Lu3Fe5O12 (Ia-3d, garnet, theoretical density from lattice constant) | lab-measured | density 7.148 g/cm³
Mn2Y(AsO4)(OH)4 (retzian, natural mineral) | lab-measured | density 4.15 g/cm³